## V5Si3 (tetragonal, 100 g load)
Experimental results
microindentation hardness: 1500 kgf/mm²

## Mg (polycrystal, 50 g load)
Experimental results
microindentation hardness: 35 kgf/mm²

## Sc5Si3 (load 50-100 g)
Experimental results
microindentation hardness: 973 kgf/mm²

## TiSi2 (120 g load)
Experimental results
microindentation hardness: 1100 kgf/mm²

## CaAl4O7
Experimental results
microindentation hardness: 1100 kgf/mm²

## Se (amorphous, vitreous, above glass transition, 331 K)
Experimental results
microindentation hardness: 11 kgf/mm²

## NiSi (773 K)
Experimental results
microindentation hardness: 256 kgf/mm²

## HfN
Experimental results
microindentation hardness: 1640 kgf/mm²

## WSi2 (100 g load, 293 K)
Experimental results
microindentation hardness: 1090 kgf/mm²

## Cr3C2 (orthorhombic)
Experimental results
microindentation hardness: 1350 kgf/mm²

## B4C
Experimental results
microindentation hardness: 4950 kgf/mm²

## C (diamond)
Experimental results
microindentation hardness: 8000 kgf/mm²